Experimental results

composition	linear thermal expansion coefficient (experimental) [10⁻⁶/K]
AlN (ceramic, commercial sintered grade, 298 to 773 K)	4.6
Ti4AlN3	9.7
Pt0.80Ir0.20 (mean coefficient, 273 to 373 K)	8.3
TiC (293 to 1773 K)	8.94
NH4NO3 (IV, along c, 296 K)	51
CaWO4 (along c)	21.5
MgTi2O5 (orthorhombic, along a, 293 to 1293 K)	2.3
MgO (300 K)	11.2